Reported measurements

Researchers measured NaF (4 K) and found that its electronic permittivity is 1.74.
Researchers measured Ag2Te (P2/m, α, monoclinic) and found that its electronic permittivity is 16.
Researchers measured CdSnP2 (I-42d, chalcopyrite) and found that its electronic permittivity is 10.
Researchers measured CsF (Fm-3m, NaCl type) and found that its electronic permittivity is 2.16.
When KBr (square of refractive index) is measured, the electronic permittivity is 2.3.
Researchers measured Bi2Te3 (from oscillator fit, free-carrier term separated, in the basal plane, 298 K) and found that its electronic permittivity is 80.
When GaN (in the basal plane, 300 K) is measured, the electronic permittivity is 5.35.
Researchers measured TiO2 (film, 18 nm thin film between Pt and p-type Si) and found that its electronic permittivity is 7.56.
When InSb (F-43m, zincblende, square of refractive index, 300 K) is measured, the electronic permittivity is 15.7.
Researchers measured SrS (Fm-3m, rock-salt) and found that its electronic permittivity is 4.36.
Researchers measured ZnO (P63mc, wurtzite, bulk, along c) and found that its electronic permittivity is 3.66.
When Y3Ga5O12 (garnet) is measured, the electronic permittivity is 3.72.
When KNbO3 (n^2 extrapolated to infinite wavelength, along a, 298 K) is measured, the electronic permittivity is 4.8338.
Researchers measured PbTe (5e+17 carriers per cm³, p-type, 373 K) and found that its electronic permittivity is 32.6.
Researchers measured VO2 (monoclinic, semiconducting phase, below the metal-semiconductor transition, along a) and found that its electronic permittivity is 9.7.
Researchers measured PbF2 and found that its electronic permittivity is 3.08.
When BeO is measured, the electronic permittivity is 2.95.
Researchers measured KAlSi2O6 (leucite, above 10^12 Hz) and found that its electronic permittivity is 2.27.
When TlCl (low temperature) is measured, the electronic permittivity is 5.
When Sb2Te3 (along c) is measured, the electronic permittivity is 32.5.
When Te (trigonal, in the basal plane) is measured, the electronic permittivity is 23.
Researchers measured GaN (F-43m, zincblende, 300 K) and found that its electronic permittivity is 5.3.
Researchers measured As2S3 (along b) and found that its electronic permittivity is 5.7.
When Al2O3 (corundum, at optical frequencies, natural mineral, in the basal plane) is measured, the electronic permittivity is 3.14.